Measurements on Si3N4 (ceramic, α) yield a Young's modulus of 320 GPa. By experiment, one obtains for CsCl (Pm-3m, polycrystal, CsCl structure, Voigt-Reuss-Hill average of single-crystal constants, 298 K) a Young's modulus of 25.17 GPa. Measurements on Fe (Im-3m, polycrystal, α) yield a Young's modulus of 207 GPa. Measurements on MgO (along [100]) yield a Young's modulus of 245.96 GPa. Measurements on AlN (ceramic, typical commercial ceramic) yield a Young's modulus of 331 GPa. By experiment, one obtains for Pr (α, dhcp, 300 K) a Young's modulus of 37.3 GPa. By experiment, one obtains for SiC (ceramic, sintered, 1260 K) a Young's modulus of 400 GPa. By experiment, one obtains for Si3N4 (ceramic, commercial gas-pressure sintered and HIPed ceramic) a Young's modulus of 308 GPa. By experiment, one obtains for Au (273 K) a Young's modulus of 78.99 GPa. Measurements on As0.3Se0.7 (amorphous) yield a Young's modulus of 14.98 GPa. Measurements on W (293 K) yield a Young's modulus of 415 GPa. Measurements on Si3N4 (ceramic, hot-pressed, 0% open porosity) yield a Young's modulus of 320 GPa.